Measurements on Sm2SnS5 (orthorhombic, incongruent) yield a melting point of 1000 °C.